Values from experiment

composition, source, volume thermal expansion coefficient [10⁻⁶/K]
"TiO2 (P42/mnm, rutile, 298 to 1173 K)", experimental, 25.5
K3PO4 (195 to 290 K), experimental, 120
"N2 (Pa-3, α, 10 K)", experimental, 200
"MgAl2O4 (spinel, 293 K)", experimental, 16.2